Experimental results

[measured] Ge (Fd-3m, diamond structure): elastic constant C12 = 49 GPa
[measured] Li (Im-3m, bcc, 298 K): elastic constant C12 = 11 GPa
[measured] Bi12SiO20 (sillenite): elastic constant C12 = 29 GPa
[measured] CoCrFeMnNi (polycrystal, fcc): elastic constant C12 = 108 GPa
[measured] Ca10(PO4)6F2 (apatite): elastic constant C12 = 45 GPa
[measured] Cu (523 K): elastic constant C12 = 120 GPa
[measured] Nd3Ga5O12 (Ia-3d, garnet): elastic constant C12 = 112 GPa
[measured] Te (P3121, trigonal, adiabatic): elastic constant C12 = 8.6 GPa
[measured] PbSe (Fm-3m, rock salt, 298 K): elastic constant C12 = 19 GPa
[measured] Mo (adiabatic, 300 K): elastic constant C12 = 168 GPa
[measured] Au (adiabatic, 0 K): elastic constant C12 = 170 GPa
[measured] V (Im-3m, bcc): elastic constant C12 = 119 GPa
[measured] HgTe (F-43m, zinc blende, 77 K): elastic constant C12 = 40 GPa
[measured] PbS (Fm-3m, galena, 298 K): elastic constant C12 = 29 GPa
[measured] RbH2PO4 (tetragonal, 298 K): elastic constant C12 = -6.4 GPa
[measured] Be (adiabatic, 298 K): elastic constant C12 = 27 GPa